Measured properties

Ge (for Sb, 973 to 1128 K) was studied experimentally, and its diffusion prefactor D0 equals 3.2 cm²/s. As measured, LiTaO3 (for Zn, along c) is found to have a diffusion prefactor D0 of 0.0385 cm²/s. GaAs (F-43m, zincblende, for Be) was studied experimentally, and its diffusion prefactor D0 equals 7.3e-06 cm²/s. Ti (polycrystal, β, lower-energy term of two, for Ni, 1198 to 1873 K) was studied experimentally, and its diffusion prefactor D0 equals 0.0092 cm²/s. As measured, Nb0.9919Zr0.0081 (polycrystal, for O, 873 to 1373 K) is found to have a diffusion prefactor D0 of 0.00107 cm²/s. As measured, Be (for Ag, along c, 923 to 1173 K) is found to have a diffusion prefactor D0 of 0.43 cm²/s. As measured, La2CuO4 (orthorhombic, for O, along c, 873 to 1173 K) is found to have a diffusion prefactor D0 of 4.8e-05 cm²/s. As measured, Al0.49Co0.51 (polycrystal, for Co, 1373 to 1573 K) is found to have a diffusion prefactor D0 of 33300 cm²/s.